Laboratory data

Measurements on FeS2 (pyrite, specific gravity, rounded to one figure) yield a density of 5 g/cm³.

Measurements on UN (Fm-3m, NaCl type) yield a density of 14.4 g/cm³.

Measurements on Cr(NO3)3(H2O)9 (specific gravity) yield a density of 1.8 g/cm³.

Measurements on Th (293 K) yield a density of 11.5 g/cm³.

By experiment, one obtains for Ca2Mg5Si8O22(OH)2 (tremolite, mineral, given as specific gravity) a density of 3 g/cm³.

Measurements on Ba3Mn6Se(GeSe4)4(H2O)19 (triclinic, from X-ray cell, 203 K) yield a density of 3.412 g/cm³.

By experiment, one obtains for S (α) a density of 2.06 g/cm³.

Measurements on Pt0.826Rh0.174 (293 K) yield a density of 20 g/cm³.

By experiment, one obtains for ZnO (zincite, 293 K) a density of 5.66 g/cm³.

Measurements on Pb3(CO3)2(OH)2 (hydrocerussite, calculated from unit cell) yield a density of 6.84 g/cm³.

By experiment, one obtains for CdCe2Se4 (I-43d, Th3P4 type, calculated from lattice parameter) a density of 6.6 g/cm³.

Measurements on Cr (bc cubic, 293 K) yield a density of 7.15 g/cm³.

Measurements on SrTiO3 (cubic, 298 K) yield a density of 5.123 g/cm³.

By experiment, one obtains for CaMgSi2O6 (diopside, specific gravity) a density of 3.29 g/cm³.

Measurements on Mg2SiO4 (forsterite) yield a density of 3.243 g/cm³.

Measurements on Mg(ClO3)2(H2O)6 (orthorhombic, 298 K) yield a density of 1.8 g/cm³.

Measurements on K2FeCl5(H2O) (erythrosiderite) yield a density of 2.37 g/cm³.

Measurements on KI (Fm-3m) yield a density of 3.127 g/cm³.

By experiment, one obtains for Bi3(FeO4)(MoO4)2 (monoclinic, Fe and Mo ordered) a density of 7.16 g/cm³.

By experiment, one obtains for MnGeN2 (Pna21, MgGeN2 type, orthorhombic) a density of 5.15 g/cm³.

By experiment, one obtains for VN (cubic, theoretical density) a density of 6.08 g/cm³.

By experiment, one obtains for Rb2Ta6TiO18 (P-3m1, powder) a density of 6.62 g/cm³.

Measurements on Na5Al3F14 (chiolite, 298 K) yield a density of 3 g/cm³.

Measurements on CoSi2 (Fm-3m, fluorite) yield a density of 4.94 g/cm³.

By experiment, one obtains for As2O3 (arsenolite (cubic), 273 K) a density of 3.874 g/cm³.

Measurements on Mg6Al2CO3(OH)16(H2O)4 (manasseite) yield a density of 2 g/cm³.

Measurements on Pt (ccp, 293 K) yield a density of 21.45 g/cm³.

By experiment, one obtains for MnCl2 (scacchite) a density of 2.9 g/cm³.

By experiment, one obtains for SiC (ceramic, average over several tests) a density of 3.15 g/cm³.

By experiment, one obtains for Na3AlF6 (cryolite) a density of 2.96 g/cm³.

Measurements on HgS (cinnabar, natural mineral, given as specific gravity) yield a density of 8.1 g/cm³.

By experiment, one obtains for LuB6 a density of 5.701 g/cm³.